Reported measurements

## BaAl2Ti6O16 (ceramic, hollandite, 96% dense)
Experimental results
Vickers hardness: 4.6 GPa

## ZrO2 (ceramic, tetragonal, yttrium-containing zirconia, as-received surface, 5 N load)
Experimental results
Vickers hardness: 16 GPa